Reported measurements

Li (at 632.8 nm) by measurement -> extinction coefficient 2.93
Cs3Sb (at 206 nm) by measurement -> extinction coefficient 1.16
Cu (at 516.6 nm) by measurement -> extinction coefficient 2.6
Au (at 800 nm) by measurement -> extinction coefficient 4.8984
GaAs (at 700 nm) by measurement -> extinction coefficient 0.15
As40S60 (amorphous, film, at 632.8 nm, before light exposure) by measurement -> extinction coefficient 0.001
Cu (at 633 nm) by measurement -> extinction coefficient 3.15
Al (film, at 190.7 nm, evaporated in ultrahigh vacuum, unoxidized, composite data, 298 K) by measurement -> extinction coefficient 2.17